Values from experiment

Task: give the experimental result for ErFe10Si2 (I4/mmm, ThMn12 type, 4.2 K).
Answer: saturation moment per atom 0.8 μB

Q: What saturation moment per atom has been measured for Y2Fe14B (4.2 K)?
A: 1.74 μB.

Q: What saturation moment per atom has been measured for GdY5Fe23H16 (Fm-3m, powder, Th6Mn23 type, 4.2 K)?
A: 1.13 μB.

Q: What saturation moment per atom has been measured for Cu2MnAl (Fm-3m, Heusler, ordered, 298 K)?
A: 0.8 μB.

Q: What saturation moment per atom has been measured for Y3Cr0.25Fe4.75O12 (garnet)?
A: 0.2737 μB.

Task: give the experimental result for HoFeNi4.
Answer: saturation moment per atom 0.745 μB

Task: give the experimental result for HoPt2.
Answer: saturation moment per atom 2.96 μB

Task: give the experimental result for Fe50Si50 (disordered alloy, per Fe atom, 5 K).
Answer: saturation moment per atom 0.1 μB

Task: give the experimental result for Gd3Fe5O12 (Ia-3d, garnet).
Answer: saturation moment per atom 0.76 μB

Q: What saturation moment per atom has been measured for Nd(Co0.45Fe0.55)9Si2 (I41/amd, polycrystal, BaCd11-derived tetragonal, 300 K)?
A: 1.076 μB.

Q: What saturation moment per atom has been measured for Co (fcc, extrapolated from high-temperature measurements on pure Co)?
A: 1.75 μB.

Q: What saturation moment per atom has been measured for Ni0.91Sn0.09?
A: 0.3 μB.

Task: give the experimental result for HoFe10Cr2 (I4/mmm, ThMn12 type, 77 K).
Answer: saturation moment per atom 0.762 μB

Q: What saturation moment per atom has been measured for FePd3 (Fm-3m, disordered fcc, atomically disordered, low temperature)?
A: 1 μB.

Q: What saturation moment per atom has been measured for Sm3Co11B4 (P6/mmm)?
A: 0.27 μB.

Task: give the experimental result for Co2MnSi (ground state).
Answer: saturation moment per atom 1.27 μB